{"formula": "PtS (cooperite, tetragonal)", "source": "experimental", "density [g/cm³]": 10.04}
{"formula": "CuSO4(H2O)5", "source": "experimental", "density [g/cm³]": 2.279}
{"formula": "Sm2S3 (cubic, theoretical density)", "source": "experimental", "density [g/cm³]": 5.73}
{"formula": "PrN (Fm-3m, NaCl type)", "source": "experimental", "density [g/cm³]": 7.467}
{"formula": "Lu3Al5O12 (cubic, Ce-doped scintillator host)", "source": "experimental", "density [g/cm³]": 6.7}
{"formula": "BaCl2 (anhydrous)", "source": "experimental", "density [g/cm³]": 3.86}
{"formula": "Nb3Cl8 (P-3m1, X-ray density)", "source": "experimental", "density [g/cm³]": 3.87}
{"formula": "Sc (P63/mmc, alpha, hcp, 298 K)", "source": "experimental", "density [g/cm³]": 2.989}